Measured properties

formula, source, melting point [K]
CeSn3, experimental, 1435
Au, experimental, 1340
"Cu (freezing point, ITS-90 fixed point)", experimental, 1357.8
HfC, experimental, 4161
SnCl2, experimental, 518
Cr (bcc), experimental, 2176
"H2 (solid, normal hydrogen, freezing temperature at 1 atm)", experimental, 14
AgNO3, experimental, 482.6
"H2 (solid, 99.8% para-hydrogen, under own vapour pressure)", experimental, 13.81
CdBr2, experimental, 841.2
LiBO2 (monoclinic), experimental, 1122
"BeO (ceramic, hot-pressed, 95% dense)", experimental, 2843